By experiment, one obtains for KV2AlSi3O10(OH)2 (at 589 nm, roscoelite, mineral, anisotropic) a refractive index of 1.69.

By experiment, one obtains for TiO2 (P42/mnm, at 1530 nm, rutile, in the basal plane) a refractive index of 2.4461.

Measurements on FeCO3 (R-3c, at 535 nm, siderite, natural crystal, about 1% MnO, along c) yield a refractive index of 1.6366.

By experiment, one obtains for ZnO (at 450 nm, uniaxial crystal, in the basal plane) a refractive index of 2.106.

Measurements on Ca2Al2.86Fe0.14Si3O13H (Pnma, at 589 nm, zoisite, natural, minor impurities, least principal value) yield a refractive index of 1.699.

Measurements on SiO2 (at 633 nm, along c) yield a refractive index of 1.55.

By experiment, one obtains for AlF3 (film, at 550 nm, wavelength approximate) a refractive index of 1.38.

By experiment, one obtains for LiYF4 (along c) a refractive index of 1.471.